Band gap
- CdTe: 1.48 eV
- SnSe0.8Te0.2: 0.6 eV